Values from experiment

compound	Curie temperature (measured) [°C]
Fe3C (cementite)	186
Mn0.40Cu0.15Al0.45 (Pm-3m, kappa phase (CsCl type))	96
Fe5Si3 (metastable phase)	90
CrO2 (P42/mnm, powder, tetragonal)	117
Ni0.3Zn0.7Fe2O4 (approximate)	180
Fe62Nb8B30 (amorphous, bulk metallic glass)	245
PtCo (approximate)	500
Co	1150
Lu2Co17	940
Co (γ, position of magnetic specific-heat peak)	1150
GdCo5 (P6/mmm, CaCu5 type)	740
Co (approximate)	1120
MgFe2O4 (Fd-3m, polycrystal, spinel, slowly cooled from 1200 C)	375
MnSb	320
Ni0.9140Si0.0860 (solid solution)	2
Fe3O4 (Fd-3m, magnetite, inverse spinel, approximate)	580
PtCo (partially ordered magnet alloy, approximate)	530
Ni0.99Co0.01Mn0.02Fe1.9O4 (polycrystal)	585
Fe0.65Ni0.35 (cubic)	232
MgGa0.2Fe1.8O4 (Fd-3m, polycrystal, spinel, quenched)	310
Co0.23Fe0.77 (approximate composition, typical value)	940
Yb2Co17	911
Fe3O4 (magnetite)	576
LiFe5O8 (spinel)	640